Measured properties

KI was studied experimentally, and its spin-orbit splitting of the valence band equals 1.34 eV.